Measured properties

composition & method & refractive index \\
\hline
Y3Ga5O12 (Ia-3d, at 1060 nm, garnet) & experiment & 1.91 \\
LiNbO3 (at 550 nm, wavelength approximate, along c) & experiment & 2.2 \\
Ge (at 9000 nm, approximate value) & experiment & 4 \\
ZnSe (polycrystal, nominal value for infrared window) & experiment & 2.41 \\
BeAl2O4 (at 589 nm, chrysoberyl, natural alexandrite, Burma, middle principal value) & experiment & 1.748 \\
Ca1.08Ce0.92Al0.72Fe2.17Mn0.07Ti0.14Si2.94O12(OH) (at 589 nm, epidote, natural, greatest principal value) & experiment & 1.88 \\
TiO2 (P42/mnm, at 632 nm, rutile) & experiment & 2.8 \\
Na3AlF6 (at 589 nm, cryolite, single value) & experiment & 1.34 \\
Ca (at 404.6 nm, in vacuum) & experiment & 0.34 \\
Na2SO3 (at 589 nm) & experiment & 1.564 \\
ZrSiO4 (I41/amd, at 589 nm, zircon, in the basal plane) & experiment & 1.933 \\
NH4ZnF3 (at 589 nm, greatest principal value) & experiment & 1.481 \\
Er(BrO3)3(H2O)9 (at 589 nm, greatest principal value) & experiment & 1.607 \\
As2Se3 (amorphous, at 9000 nm) & experiment & 2.7714 \\
HgS (red, trigonal, along c) & experiment & 3.201 \\
Ca3Si2O7(H2O)3 (at 589 nm, afwillite, least principal value) & experiment & 1.617 \\
SrClF (at 589 nm, tetragonal, along c) & experiment & 1.627 \\
Cs2Cu(SO4)2(H2O)6 (at 671 nm, middle principal value) & experiment & 1.5032 \\
Pb2CO3Cl2 (at 589 nm, phosgenite, single listed index) & experiment & 2.12 \\
Pt (at 439 nm, bulk) & experiment & 1.63 \\
BeAl2O4 (at 589 nm, orthorhombic, middle principal value) & experiment & 1.748 \\
SiO2 (at 589 nm, tridymite, synthetic, orthorhombic, greatest principal value) & experiment & 1.473 \\
ZnSe (F-43m, zinc blende) & experiment & 2.5 \\
Sr2B11O16(OH)5(H2O) (Cc, at 589 nm, veatchite, greatest principal value) & experiment & 1.62 \\
Cs4Th(NCS)8(H2O)2 (P21/c, at 589 nm, monoclinic, middle principal value) & experiment & 1.688 \\
Cs2Mg(SO4)2(H2O)6 (at 486.1 nm, monoclinic Tutton's salt, least principal value) & experiment & 1.4912 \\
CaWO4 (at 589 nm, scheelite, along c) & experiment & 1.93 \\
Fe(SO4)(OH)(H2O)3 (at 589 nm, amarantite, greatest principal value) & experiment & 1.621 \\
Ag2SO4 (at 589 nm, orthorhombic, middle principal value) & experiment & 1.7748 \\
ZnO (at 2000 nm, hexagonal, in the basal plane) & experiment & 1.9197 \\
NaBrO3 (at 589 nm, cubic) & experiment & 1.6168 \\
Cu2O (amorphous, at 486 nm, artificial) & experiment & 2.963 \\